Pd (along [110]) by measurement -> Young's modulus 129 GPa
Pr (P63/mmc, α, double close-packed hexagonal, 300 K) by measurement -> Young's modulus 38 GPa
Al (film, 1 um film, annealed at 400 C, wrinkled) by measurement -> Young's modulus 64 GPa
Si3N4 (whisker, along its axis, 298 K) by measurement -> Young's modulus 379 GPa
SiC (fibre, density 3.00 g/cm3) by measurement -> Young's modulus 483 GPa
BN (ceramic, α, hot-pressed, along perpendicular to hot-pressing direction, 623 K) by measurement -> Young's modulus 24 GPa
Ag (polycrystal) by measurement -> Young's modulus 74 GPa
MoNbTaW (from compression stress-strain curve, 296 K) by measurement -> Young's modulus 220 GPa
SiC (6H) by measurement -> Young's modulus 448 GPa
C (diamond, (111) cleavage) by measurement -> Young's modulus 1000 GPa
BaTiO3 (ceramic) by measurement -> Young's modulus 92 GPa
Zn by measurement -> Young's modulus 96 GPa
SiO2 (amorphous, bulk) by measurement -> Young's modulus 73 GPa
Pb (maximum over crystal directions, 298 K) by measurement -> Young's modulus 39 GPa
TiC (Fm-3m, NaCl type) by measurement -> Young's modulus 400 GPa
Al2O3 (ceramic, α) by measurement -> Young's modulus 416 GPa
ZnS (Irtran 2, 298 K) by measurement -> Young's modulus 96 GPa
Au (film, electrodeposit from sulfite bath with hardening additive, about 30 nm grains, nanopores, 298 K) by measurement -> Young's modulus 80 GPa
Ti (as melted) by measurement -> Young's modulus 108 GPa
AlAs (F-43m, zincblende, along [001]) by measurement -> Young's modulus 82 GPa
SiO2 (amorphous, glass fibre) by measurement -> Young's modulus 69 GPa
Gd60Ni15Al25 (amorphous, metallic glass) by measurement -> Young's modulus 64 GPa
Si3N4 (ceramic, sintered with Y2O3 additive) by measurement -> Young's modulus 276 GPa
ZnS (P63mc, wurtzite, in the basal plane) by measurement -> Young's modulus 90 GPa
Ga2O3 (C2/m, β) by measurement -> Young's modulus 261 GPa
Al2O3 (ceramic, 99.5% alumina, sintered, not fully dense) by measurement -> Young's modulus 359 GPa
BeO (ceramic, commercial dense ceramic, 293 K) by measurement -> Young's modulus 269 GPa
Cu (approximate value) by measurement -> Young's modulus 120 GPa
Mo by measurement -> Young's modulus 329 GPa
Zr (298 K) by measurement -> Young's modulus 96 GPa
TiN (film, DC sputtered, low density 4.79 g/cm3, N/Ti 0.98) by measurement -> Young's modulus 290 GPa
Al (291 K) by measurement -> Young's modulus 73 GPa